composition	Curie temperature (experimental) [K]
Cu2MnAl (approximate)	583
FeNiGe	770
YCo10Mo2 (I4/mmm, ThMn12 type)	730
YFe6Co4Si2 (I4/mmm, ThMn12 type)	790
Gd2Fe23B3 (metastable cubic phase)	689
Tb (P63/mmc, hcp)	220
FeCr2S4 (Fd-3m, spinel)	190
Ni3B7O13Cl (boracite, onset of weak ferromagnetism, from antiferromagnetic phase)	9
LiNi0.5Mn1.5O4	130
Dy0.40Er0.60Al2	32
Ni2MnSn (Heusler)	344
NpSb2 (Cmce, LaSb2 type)	45
SmOs2	34
Co2TiSi (Fm-3m, L2_1)	380
Nd2Fe13Co4 (R-3m, polycrystal, Th2Zn17 type)	620
Sm2Fe23B3 (metastable cubic phase)	663
Fe0.54V0.46 (annealed at 650 C, approximate)	165
La0.5Pr0.5Fe10.7Co0.8Si1.5 (Fm-3c, NaZn13 type)	272
Cr5S6	305
Sr0.7La0.3Fe11.7Co0.3O19 (magnetoplumbite)	713
La2NiMnO6 (ordered double perovskite)	280
UAsS	120
HoMo6S8 (Chevrel phase)	0.6
Zn0.984Co0.016O (film, epitaxial PLD film on (0001) sapphire)	150
Ni52.8Mn30.8Ga16.4 (film, sputtered at 480 C on NaCl(100), composition by EDX)	375
La0.8Ba0.2MnO3	295
Fe0.9Ga0.1BO3	319
Fe3W3N (η-carbide type)	110
EuO (Fm-3m, rock salt)	69
Ca2FeOsO6 (P21/c)	320
K4Fe3F12 (La4Ti3O12 type hexagonal perovskite, approximate, canted pseudoferrimagnetic order)	120
Ni0.906Cr0.094	130